The bandgap is 0 eV for Mg2Cu and 3.6 eV for magnesium dititanate (MgTi2O5).